Gap
- osmium tetraphosphide (OsP4): 0.4 eV
- W3Os: 0 eV
- Os2Zr: 0 eV
- Os2Sc: 0 eV
- SrOs4As12: 0 eV
- CeOs2: 0 eV